Laboratory data

composition	unit cell (measured)
MgAl(SO4)2F(H2O)14 (svyazhinite)	a = 6.22 Å, b = 13.31 Å, c = 6.25 Å
Ta2N (hexagonal)	a = 3.05 Å, c = 4.95 Å
WC (P-6m2)	a = 2.9 Å, c = 2.84 Å
Ir0.49Al0.51 (Pm-3m, B2, nominal composition, reactive hot pressed)	a = 2.98 Å
LiBiS2 (LiFeO2 type (NaCl superstructure or random))	a = 5.6 Å
La1.85Sr0.15CuO4 (orthorhombic, Cmca setting, b is the long axis, 60 K)	a = 5.33 Å, b = 13.18 Å, c = 5.35 Å
Sm2ZrS5 (orthorhombic)	a = 11.49 Å, b = 7.28 Å, c = 7.91 Å
LiBF4(H2O) (tetragonal)	a = 5.74 Å, c = 4.88 Å
Mg2Al2Si8O20(OH)2(H2O)8 (powder, palygorskite, monoclinic)	a = 5.24 Å, b = 17.85 Å, c = 13.29 Å
GeTe (Fm-3m, NaCl type, stoichiometric, high-temperature cubic modification, 873 K)	a = 6.02 Å
NaB3O5 (α, 295 K)	a = 10.09 Å, b = 11.36 Å, c = 10.85 Å
PtGe2 (orthorhombic)	a = 6.19 Å, b = 5.77 Å, c = 2.91 Å